Experiment gives CsBr3 (shorter bond of asymmetric Br3- anion, for Br-Br) a bond length of 2.44 Å.
Experiments find that TiO2 (I41/amd, anatase, four shorter bonds of the octahedron, for Ti-O) has a bond length of 1.94 Å.
Experiment gives Ge (amorphous, amorphized by Ge ion implantation, value approached at high fluence, for Ge-Ge) a bond length of 2.47 Å.
Experiments find that Ca4Al6O13 (I-43m, sodalite type, for Al-O) has a bond length of 1.75 Å.
Experiments find that KHo(PO3)4 (C2/c, monoclinic, average, 8-coordinate Ho, for Ho-O) has a bond length of 2.34 Å.
Experiments find that Li3NiCoMnO6 (R-3m, α-NaFeO2 type, for Mn-O) has a bond length of 1.92 Å.
Experiments find that LiFePO4 (Pnma, olivine, to O(3) site, longer pair, for Fe-O) has a bond length of 2.251 Å.
Experiments find that Na0.891K0.009Ba0.1Nb0.9Ti0.1O3 (ceramic, tetragonal, for Na-O) has a bond length of 2.7873 Å.